Values from experiment

Measurements on SrSO4 (Pnma, celestine, 293 K) yield a density of 3.955 g/cm³.

Measurements on FeO(OH) (lepidocrocite, printed as specific gravity) yield a density of 4.09 g/cm³.

By experiment, one obtains for PbBi4Te7 (trigonal) a density of 7.91 g/cm³.

Measurements on AgI (298 K) yield a density of 5.69 g/cm³.

By experiment, one obtains for CaMgSi2O6 (diopside) a density of 3.28 g/cm³.

By experiment, one obtains for RuSc (Pm-3m, B2) a density of 7.4 g/cm³.

Measurements on CaB6O10(H2O)5 (P21/c, gowerite) yield a density of 2 g/cm³.

Measurements on ZnSe (chemical vapor deposited) yield a density of 5.27 g/cm³.

Measurements on Ca7Ga1.33N4 (orthorhombic) yield a density of 2.84 g/cm³.

By experiment, one obtains for Al(OH)3 (P21/c, hydrargillite (gibbsite)) a density of 2.35 g/cm³.

By experiment, one obtains for Ce2SnSe5 (tetragonal) a density of 6.16 g/cm³.

Measurements on Pb2Cu5(UO2)2(SeO3)6(OH)6(H2O)2 (demesmaekerite) yield a density of 5.28 g/cm³.